| compound | shear modulus [GPa], measured |
|---|---|
| Er (hexagonal) | 28.3 |
| Sn (I41/amd, white tin (β)) | 20.1 |
| Al (Fm-3m, fcc) | 24 |
| Al70Pd24Mn6 (icosahedral quasicrystal, 298 K) | 72.4 |
| LiH (polycrystal, 6Li isotope, 298 K) | 35.9 |
| B2O3 (amorphous, 573 K) | 4.75 |
| InAs (F-43m) | 28 |
| LiAlSi2O6 (spodumene, isotropic average, 298 K) | 72 |
| Be3Al2Si6O18 (beryl, isotropic average, 298 K) | 79.2 |
| ZrC (isotropic average) | 166 |
| C (Fd-3m, diamond, isotropic average) | 535 |
| Fe (alpha (bcc), 99.9+% purity) | 80 |
| SiO2 (quartz, isotropic polycrystalline average) | 45 |
| Au (Voigt average of single-crystal constants) | 31 |
| Fe2SiO4 (polycrystal, fayalite, polycrystalline average, 298 K) | 51 |
| MgO(Al2O3)3.5 (spinel, 298 K) | 116.4 |
| Al4.5Si1.5O9.75 (Pbam, ceramic, mullite, 0.4% porosity) | 88.9 |
| MgO (along [111], 298 K) | 113.8 |
| GaP (F-43m) | 56.5 |
| AlN (ceramic, average over several tests) | 131 |
| Mg3.33Al1.34Si3.33O12 (majorite-pyrope garnet, 298 K) | 92 |
| Tb (P63/mmc, hcp) | 22.75 |
| Cr (polycrystal, bcc) | 115 |
| Be | 147.5 |
| TiC (face centered cubic) | 186 |
| Te (A8) | 15.7 |
| Al2O3 (ceramic, pore-free) | 163 |
| Mg (220 K) | 18.1 |
| NiCoFe (Fm-3m, fcc) | 62.1 |
| Au (Fm-3m, polycrystal, fcc) | 28 |
| Mg2SiO4 (polycrystal, orthorhombic, 293 K) | 81 |
| Ni (unmagnetised, soft, 293 K) | 76 |